## Nb2O5 (298 K)
Experimental results
standard entropy: 137 J/(mol K)

## CrI3 (P3121, 298.15 K)
Experimental results
standard entropy: 200 J/(mol K)